Measured properties

Task: give the experimental result for Al (initial density of shock-compression samples).
Answer: density 2.71 g/cm³

Q: What density has been measured for HKMg2B12O21(H2O)9 (C2/c, kaliborite)?
A: 2.116 g/cm³.

Q: What density has been measured for Na6(SO4)2FCl (Fm-3m, sulphohalite, calculated from X-ray cell)?
A: 2.503 g/cm³.

Task: give the experimental result for Fe (polycrystal, purified iron sheet, 99.95% Fe).
Answer: density 7.88 g/cm³

Q: What density has been measured for AgSbS2 (C2/c, miargyrite)?
A: 5.25 g/cm³.

Q: What density has been measured for NaBSi3O8 (P-1, reedmergnerite)?
A: 2.78 g/cm³.

Q: What density has been measured for SiO2 (cristobalite)?
A: 2.36 g/cm³.

Task: give the experimental result for CaSO4 (soluble anhydrite, 298 K).
Answer: density 2.61 g/cm³

Q: What density has been measured for C (graphite, printed as specific gravity)?
A: 2.3 g/cm³.

Task: give the experimental result for In (face-centered tetragonal, 293.2 K).
Answer: density 7.3 g/cm³

Q: What density has been measured for SnSb?
A: 6.94 g/cm³.

Q: What density has been measured for Yb2O3 (specific gravity)?
A: 9.2 g/cm³.